Laboratory data

[experimental] Fe0.966Rh0.034 (0 K): saturation moment per atom = 2.25 μB
[experimental] Pr2Co15Cr2 (293 K): saturation moment per atom = 0.968 μB
[experimental] Ba5Co2Ti3Fe12O31 (18H hexaferrite): saturation moment per atom = 0.181 μB
[experimental] SmFeO3 (orthoferrite, weak ferromagnetic moment of canted antiferromagnet): saturation moment per atom = 0.0082 μB
[experimental] CuFe2O4 (quenched from 900 °C, 0 K): saturation moment per atom = 0.329 μB
[experimental] Tb (α', ferromagnetic moment near 0 K, easy axis, along b, 0 K): saturation moment per atom = 9.34 μB
[experimental] Fe (film, 102 Å layer in Co/Cu/Fe trilayer on glass, average moment): saturation moment per atom = 2.1 μB
[experimental] Y3Fe5O12 (Ia-3d, garnet, spontaneous moment extrapolated to 0 K, 0 K): saturation moment per atom = 0.248 μB
[experimental] CrCl3 (monolayer, MBE-grown monolayer, 3.5 K): saturation moment per atom = 0.725 μB
[experimental] CoS2 (Pa-3, pyrite): saturation moment per atom = 0.28 μB
[experimental] Fe7Se8: saturation moment per atom = 0.149 μB
[experimental] YCo12B6 (at 2 T, 4 K): saturation moment per atom = 0.272 μB
[experimental] CrFe2O4: saturation moment per atom = 0.286 μB
[experimental] CeSi1.70 (I41/amd, α-ThSi2 type, approximate, per Ce atom): saturation moment per atom = 0.11 μB
[experimental] YbNiSn (canted ferromagnetic moment): saturation moment per atom = 0.13 μB
[experimental] Y3Fe5O12 (Ia-3d, garnet, low temperature, approximate): saturation moment per atom = 0.25 μB